Values from experiment

When K2TiSi6O15 (davanite) is measured, the unit cell is a = 7.14 Å, b = 7.53 Å, c = 6.93 Å. Researchers measured Tl2U3O9 (powder, hexagonal) and found that its unit cell is a = 3.972 Å, c = 9.96 Å. When H1.07Ti1.73O3.95(H2O)0.5 (powder, layered titanate) is measured, the unit cell is a = 3.782 Å. Researchers measured CaTe (Fm-3m, NaCl type, 298 K) and found that its unit cell is a = 6.356 Å. Researchers measured Mn7SbAsO12 (manganostibite, natural specimen with minor substitution) and found that its unit cell is a = 8.727 Å, b = 18.847 Å, c = 6.062 Å. When CeCoGa (CeCoAl type) is measured, the unit cell is a = 11.098 Å, b = 4.41 Å, c = 4.807 Å. Researchers measured Ca8.7K1.3(PO4)6Cl0.7 (P63/m, powder, apatite) and found that its unit cell is a = 9.534 Å, c = 6.931 Å. When Fe3O4 (Fd-3m, spinel, coexisting with wustite, quenched from 1000 C) is measured, the unit cell is a = 8.396 Å. Researchers measured Fe2VAl (Fm-3m, L2_1) and found that its unit cell is a = 5.761 Å. When Li3TaO4 (β (low-temperature)) is measured, the unit cell is c = 9.344 Å. When PtAl (P213, FeSi type) is measured, the unit cell is a = 4.866 Å. When Zn2P2O7 (β) is measured, the unit cell is a = 6.61 Å, b = 8.29 Å, c = 4.51 Å. Researchers measured Ni60.4P2.5Sn37.1 (P63/mmc, Ni3Sn2 HT, InNi2 type, composition by EDX/WDS, annealed at 850 C) and found that its unit cell is a = 4.064 Å, c = 5.163 Å. Researchers measured URh2Ge2 (P4/mmm) and found that its unit cell is a = 4.155 Å, c = 9.771 Å. Researchers measured Ti (P63/mmc, polycrystal, alpha, base metal with 0.21 wt% O, 0.009 wt% N) and found that its unit cell is c = 4.688 Å. Researchers measured NaBr (298 K) and found that its unit cell is a = 5.96 Å.